According to lab measurements, UO2 (Fm-3m, fluorite, 298.15 K) has a standard entropy of 18.41 cal/(mol K).